Measured properties

formula	Schottky barrier for electrons (experimental) [eV]
GaAs (film, 1e+16 carriers per cm³, MOCVD-grown GaAs, metal deposited in UHV, with Fe)	0.83
CdS (with Pt)	0.88
GaN (film, 8e+17 carriers per cm³, n-type, MBE, N face, HF vapor treated, with Pt)	0.9
SiO2 (amorphous, film, metal Fermi level to oxide conduction band edge, with Mg)	2.5
SiC (P63mc, 6H, n-type, primary barrier, after 800 C anneal, with Ni)	1.2
GaAs (n-type, with Pt)	0.84
CdS (vacuum-cleaved surface, with Cu, 298 K)	0.35
Si ((111) face, epitaxial MBE silicide film, Si-deficient ErSi2-x, with ErSi2, 77 K)	0.29
Ge (n-type, with Au)	0.54
Si ((100) face, n-type, with Ti)	0.51
GaAs ((100) face, n-type, 5 A Se interlayer, with Pd)	0.94
GaSb (n-type, highest reported value, with Au, 300 K)	0.61